Measured properties

[lab-measured] MnFe2(OH)2(PO4)2(H2O)8 (laueite, to O or OH, shortest in octahedron, for Mn-O): bond length = 2.1 Å
[lab-measured] Co (ε, hcp, for Co-Co): bond length = 2.5 Å
[lab-measured] GdFe2 (amorphous, for Fe-Fe): bond length = 2.5 Å
[lab-measured] K2CuCl4(H2O)2 (P42/mnm, for Cu-Cl): bond length = 2.3 Å
[lab-measured] Cs3As2Cl9 (short bond within discrete arsenic chloride molecule; longer As-Cl contacts 275 pm, for As-Cl): bond length = 2.2 Å
[lab-measured] SrCu1.75P2 (I4/mmm, ThCr2Si2 type, for Sr-P): bond length = 3.2 Å
[lab-measured] Ba3NiO4 (R-3c, for Ba-O): bond length = 2.8 Å
[lab-measured] Fe1.9Sn0.1O3 (powder, γ (maghemite, inverse spinel related), octahedral Sn site, for Sn-O): bond length = 2 Å
[lab-measured] Ca3Al2(H4O4)3 (Ia-3d, hydrogarnet, deuterated sample, for O-H): bond length = 0.95 Å
[lab-measured] CaSn(BO3)2 (R-3, nordenskioldite, dolomite type, for Sn-O): bond length = 2 Å
[lab-measured] Yb2Fe3O7 (P63/mmc, Fe(1) site, single T layer, apical O(1), for Fe-O): bond length = 1.9 Å
[lab-measured] Rh2P (fluorite, for Rh-P): bond length = 2.4 Å